(ZrO2)0.92(Y2O3)0.08 (ceramic, cubic, extrapolated to zero porosity, exponential fit, 298 K) by measurement -> shear modulus 90.2 GPa
Mo (bcc, 300 K) by measurement -> shear modulus 134 GPa
MgO (periclase, VRH aggregate from single-crystal moduli, 298 K) by measurement -> shear modulus 131 GPa
Te0.21Se0.79 (amorphous) by measurement -> shear modulus 4.38 GPa
CaO by measurement -> shear modulus 81 GPa
TiBe12 (I4/mmm, D2b) by measurement -> shear modulus 128 GPa
Ti (polycrystal, 293 K) by measurement -> shear modulus 45.59 GPa
AlN (P63mc, wurtzite) by measurement -> shear modulus 131 GPa
GdAlO3 (perovskite, isotropic aggregate value) by measurement -> shear modulus 120 GPa
U (0 K) by measurement -> shear modulus 82.8 GPa
B (ceramic) by measurement -> shear modulus 201 GPa
SnSe (Pnma, derived from sound speeds along b, along b, 300 K) by measurement -> shear modulus 9.6 GPa
Al3Sc (Pm-3m, L1_2, 298 K) by measurement -> shear modulus 68 GPa
Ti2AlN (ceramic) by measurement -> shear modulus 124 GPa
Cu (approximate value) by measurement -> shear modulus 45 GPa
Cu (polycrystal, fcc, annealed bar) by measurement -> shear modulus 44.1 GPa
ZrSiO4 (I41/amd, zircon, isotropic average, nonmetamict, 298 K) by measurement -> shear modulus 109 GPa
Th (low reliability, 298 K) by measurement -> shear modulus 28 GPa
Mg by measurement -> shear modulus 17 GPa
Sb by measurement -> shear modulus 19.8 GPa
TlBr (Pm-3m, CsCl type, Hill average of single-crystal constants, 298 K) by measurement -> shear modulus 8.96 GPa
Er (low reliability) by measurement -> shear modulus 29.6 GPa
Co (P63/mmc, α (hcp), 298 K) by measurement -> shear modulus 84.5 GPa
Th (298 K) by measurement -> shear modulus 27.44 GPa